Values from experiment

NpNi2 (for Np, 4.2 K) | measured | hyperfine field 230 T
Fe8O8(OH)6SO4 (powder, schwertmannite, maximum probability, one of two sextet distributions, for Fe, 4.2 K) | measured | hyperfine field 45 T